Measured properties

formula, source, density [g/cm³]
KI (300 K), measured, 3.1
"SrTe (Fm-3m, rock-salt)", measured, 4.8